Reported measurements

- KHSO4 (mercallite): melting point (measured) 214 °C
- In (tetragonal): melting point (measured) 156.4 °C
- GeH4: melting point (measured) -165.9 °C
- Li (Im-3m, bcc): melting point (measured) 179.5 °C
- LiTl (approximate): melting point (measured) 510 °C
- Sb: melting point (measured) 629 °C
- Ba(OH)2(H2O)8 (loses water at same temperature): melting point (measured) 78 °C
- Cs2CrO4 (Pnma): melting point (measured) 956 °C
- AlCl3 (under 1.7 bar, sublimes at 1 atm): melting point (measured) 192.6 °C
- Fe3Si (Fm-3m, DO3, approximate): melting point (measured) 1250 °C
- Ag7GeSe5I (cubic): melting point (measured) 870 °C
- H2SeO4: melting point (measured) 60 °C